Laboratory data

composition	Schottky barrier for electrons (experimental) [eV]
GaAs (n-type, apparent barrier, annealed at 150 C, inhomogeneous interface, with Al)	0.74